Reported measurements

Na3HP2O6(H2O)9 (at 589 nm, least principal value, 298 K) was studied experimentally, and its refractive index equals 1.5.
Cr3Si (film, at 12398 nm, polycrystalline film) was studied experimentally, and its refractive index equals 5.